Experimental results

By experiment, one obtains for HgSe (F-43m, zinc blende) a density of 8.3 g/cm³.
Measurements on LiH (92.5% 7Li, 298 K) yield a density of 0.7754 g/cm³.
Measurements on Ti2O3 yield a density of 4.574 g/cm³.
Measurements on SnO2 (P42/mnm, cassiterite, natural mineral, specific gravity) yield a density of 6.91 g/cm³.
By experiment, one obtains for BiSe (hexagonal) a density of 8.4 g/cm³.
Measurements on Ca6MnBe4(SiO4)2(Si2O7)2(OH)2 (Pnma, harstigite, calculated from cell) yield a density of 3.19 g/cm³.
By experiment, one obtains for Zn12(UO2)Ca(CO3)3(OH)22(H2O)4 (znucalite, measured specific gravity) a density of 3.01 g/cm³.
Measurements on W2B5 (Mo2B5 type, hexagonal D8h, nominal formula, boron-deficient W2B5-x) yield a density of 13.1 g/cm³.
By experiment, one obtains for Cu2S (293 to 298 K) a density of 5.6 g/cm³.
Measurements on SmLiO2 (P21/c, powder, δ) yield a density of 6.64 g/cm³.
Measurements on CuInSe2 (I-42d, chalcopyrite) yield a density of 5.74 g/cm³.
Measurements on Bi3O(OH)(AsO4)2 (P-1, preisingerite, from X-ray cell) yield a density of 7.24 g/cm³.
By experiment, one obtains for ThS2 (Pnma, C23) a density of 7.234 g/cm³.
Measurements on Li2BaSiSe4 (tetragonal, calculated from X-ray cell) yield a density of 4.16 g/cm³.
Measurements on Al3Ti (I4/mmm, tetragonal) yield a density of 3.37 g/cm³.
By experiment, one obtains for Sm2S3 (type A) a density of 5.87 g/cm³.
By experiment, one obtains for I8Sb8Ge38 (298 K) a density of 6.1 g/cm³.
Measurements on KAl(SiO3)2 (leucite, specific gravity of natural mineral) yield a density of 2.5 g/cm³.
By experiment, one obtains for FeS2 (Pa-3, pyrite, 298 K) a density of 4.95 g/cm³.
Measurements on Y5S7 yield a density of 4.1 g/cm³.
By experiment, one obtains for HgI2 (coccinite) a density of 6.27 g/cm³.
Measurements on Cs3Bi2Br9 yield a density of 4.65 g/cm³.
Measurements on ZrP (β) yield a density of 5.57 g/cm³.
Measurements on Mg (polycrystal, extruded, 0.12% porosity) yield a density of 1.738 g/cm³.